Measured properties

- SiO2 (amorphous, 293 K): thermal conductivity (experimental) 0.012 W/(cm K)
- Ti (hexagonal, 298 K): thermal conductivity (experimental) 0.2 W/(cm K)
- Cr (purity at least 99.9%, 2 K): thermal conductivity (experimental) 0.802 W/(cm K)
- Be (298 K): thermal conductivity (experimental) 1.6 W/(cm K)